In the laboratory, SiC (F-43m, 1e+17 carriers per cm³, 3C, n-type, donor doping 1e17 cm-3, 300 K) shows a breakdown field of 1.8 MV/cm.

According to lab measurements, Al2O3 (ceramic) has a breakdown field of 0.12 MV/cm.

According to lab measurements, C (Fd-3m, film, diamond, boron-doped p-layer, Pt Schottky diode) has a breakdown field of 3.1 MV/cm.

In the laboratory, SiO2 (amorphous, film, dry thermal oxide) shows a breakdown field of 9 MV/cm.

In the laboratory, Ta2O5 (amorphous, film, anodized, 1 um thick) shows a breakdown field of 6 MV/cm.

In the laboratory, BaTiO3 (approximate) shows a breakdown field of 0.075 MV/cm.

According to lab measurements, SiC (P63mc, 4H, doping 1e17 cm-3, along c, 300 K) has a breakdown field of 3 MV/cm.

In the laboratory, C (diamond, type II, AC) shows a breakdown field of 10 MV/cm.